AgTlTe2 by measurement -> band gap 0.6 eV
C (diamond, approximate value) by measurement -> band gap 5.4 eV
CdI2 by measurement -> band gap 3.5 eV
P (monolayer, black phosphorus (phosphorene), direct, approximate) by measurement -> band gap 2.0 eV
Cd4GeS6 (direct, photocurrent quantum yield spectra) by measurement -> band gap 2.49 eV
RbI (film, absorption shoulder assigned to onset of band-to-band transitions, optical absorption) by measurement -> band gap 6.1 eV
CdSiP2 (I-42d, chalcopyrite) by measurement -> band gap 2.21 eV
MgO (film, approximate) by measurement -> band gap 7.8 eV
GaP (F-43m, zincblende, indirect, 0 K) by measurement -> band gap 2.32 eV
HgI2 (tetragonal (red)) by measurement -> band gap 2.1 eV
ZnSe (direct, n-type, photocurrent peak in ZnSe/ZnTe heterojunction, photocurrent spectrum, 298 K) by measurement -> band gap 2.6 eV
GaAs (direct, approximate value) by measurement -> band gap 1.4 eV
BiI3 (trigonal layered, bulk) by measurement -> band gap 1.73 eV
BeO by measurement -> band gap 10.5 eV
ZnO (Zn-excess phosphor) by measurement -> band gap 3.4 eV
Nb2O5 (film, approximate value, thermal oxide) by measurement -> band gap 3.3 eV
CdTe (300 K) by measurement -> band gap 1.49 eV
BaGa2SiSe6 (trigonal) by measurement -> band gap 2.88 eV
PbF2 (cubic) by measurement -> band gap 5.0 eV
ZnO (P63mc, wurtzite, direct, A valence band, 6 K) by measurement -> band gap 3.44 eV
GaAs (used for intrinsic carrier density curves) by measurement -> band gap 1.52 eV
CdTl2SnSe4 (α, tetragonal) by measurement -> band gap 1.39 eV
ZnO (P63mc, wurtzite, direct, bulk) by measurement -> band gap 3.37 eV
GaAs (direct, high-purity, optical absorption, 90 K) by measurement -> band gap 1.51 eV
CuGaSe2 (I-42d, chalcopyrite, one of two values listed, 298 K) by measurement -> band gap 1.63 eV
CdS (P63mc, wurtzite, direct, 293 K) by measurement -> band gap 2.48 eV
Ga2PbSiSe6 (monoclinic) by measurement -> band gap 1.96 eV
GaAs0.25Sb0.75 (polycrystal, optical, 300 K) by measurement -> band gap 0.68 eV
Si (indirect, 0 K) by measurement -> band gap 1.15 eV
ZnAs2 (298 K) by measurement -> band gap 0.9 eV
GaAs0.86Sb0.14 (polycrystal, photoconductivity, 210 K) by measurement -> band gap 1.24 eV
Cu2ZnSnSe4 (film, Cu-poor Zn-rich selenised film) by measurement -> band gap 0.94 eV